compound, source, superconducting temperature [K]
Bi1.7Pb0.3Sr2CaCu2O8 (onset; oxygen content 8+y), measured, 82
"HgBa2CaCu2O6 (P4/mmm, tetragonal, oxygen content 6+delta)", measured, 123
Re0.6W0.4, measured, 6
"MgMo6S7 (upper end of transition, lower end 2.60 K)", measured, 2.72
"YRu2 (P63/mmc, C14)", measured, 2.4
"BaTi2(Sb0.45Bi0.55)2O (broad transition, entropy-conservation midpoint)", measured, 0.88
Nb0.52Mo0.48 (bcc), measured, 0.108
YGe2 (tetragonal), measured, 3.8
"YBa2Cu3O7 (orthorhombic, onset, approximate, powder and sintered coupons)", measured, 90
"Nb0.14Re0.86 (I-43m, α-Mn type (χ phase))", measured, 8.5
"NbN (film, sputtered on sapphire at 775 C, over 200 nm thick)", measured, 15.7
"YBa2(Cu0.92Fe0.08)3O7 (powder, tetragonal, zero resistance, slowly cooled in air)", measured, 34
"MgB2 (film, MBE film, approximate, grain size about 40 nm)", measured, 36
Nb2Zr, measured, 10.2
"HfV2 (Fd-3m, C15 Laves, approximate)", measured, 9
"HgBa2CaCu2O6.21 (Hg-1212, tetragonal, optimum oxygen doping)", measured, 126
NbSe2 (2H), measured, 7.2
Bi1.74Pb0.38Sr1.88CuO6 (underdoped), measured, 16
"YBa2Cu3O7 (film, pulsed laser deposited, approximate)", measured, 88
KHgC8, measured, 1.88
WBe22, measured, 4.12
BaNi2As2 (triclinic), measured, 0.7
La1.90Sr0.10Cu0.99Mn0.01O4 (approximate value), measured, 18
Ba0.68K0.32Fe2As2 (optimally hole-doped), measured, 38.5